Laboratory data

compound & method & cohesive energy [kJ/mol] \\
\hline
Si (standard enthalpy of atomisation, 298 K) & experiment & 456 \\
Tc (P63/mmc, hcp, enthalpy of sublimation) & experiment & 650 \\
Sm (enthalpy of formation of the gas at 298.15 K, 298.15 K) & experiment & 207 \\
Li (sublimation enthalpy) & experiment & 160 \\
Sn (heat of atomization at 25 C, 298 K) & experiment & 301 \\
Ce (enthalpy of atomisation) & experiment & 423 \\
Rb (Im-3m, bcc, enthalpy of formation of monatomic gas) & experiment & 88 \\
Os (standard enthalpy of atomization) & experiment & 791 \\
Mg (heat of atomization) & experiment & 148 \\
Sn (enthalpy of formation of monatomic gas) & experiment & 301 \\
Na (0 K) & experiment & 107 \\
Bi (sublimation enthalpy to atoms at 298 K, 298 K) & experiment & 210 \\